{"formula": "TiN", "source": "experimental", "bulk modulus [GPa]": 277}
{"formula": "Te (298 K)", "source": "experimental", "bulk modulus [GPa]": 23.3}